compound, source, refractive index
"AlPO4(H2O)2 (at 589 nm, variscite)", lab-measured, 1.58
"ZnF2 (at 589 nm, tetragonal, in the basal plane)", lab-measured, 1.495
"SiO2 (amorphous, film, deposited by SiF4 transport at 500 C)", lab-measured, 1.45
"Mn2(OH)(AsO4) (Pnnm, at 589 nm, eveite, greatest principal value)", lab-measured, 1.732
"ZnFe(SO4)2(OH)(H2O)7 (at 589 nm, zincobotryogen, single value)", lab-measured, 1.551
"BeAl2O4 (at 589 nm, chrysoberyl, natural alexandrite, Ceylon, least principal value)", lab-measured, 1.745
"Ca2Mg2Fe4Al4Si2O20 (at 589 nm, dorrite, natural sample, Mg-poor and Fe-rich versus ideal, greatest principal value)", lab-measured, 1.86
Si (at 850 nm), lab-measured, 3.65
"Ca3MnSb4O14 (at 589 nm, ingersonite, in the basal plane)", lab-measured, 1.93
"KNbO3 (at 532 nm, middle principal value)", lab-measured, 2.319
"Na2B5O8(OH)(H2O) (P21/c, at 589 nm, biringuccite, middle principal value)", lab-measured, 1.539
"Ba2NaNb5O15 (at 1064 nm, middle principal value, 293 K)", lab-measured, 2.257